Experiments find that SiO2 (quartz, longitudinal; sign depends on axis convention) has a piezoelectric coefficient d11 of 2.3 pC/N. Experiments find that SiO2 (α-quartz) has a piezoelectric coefficient d11 of 2.3 pC/N. Experiment gives Te a piezoelectric coefficient d11 of 55 pC/N. Experiment gives SiO2 (quartz, magnitude; sign depends on handedness) a piezoelectric coefficient d11 of 2.3 pC/N.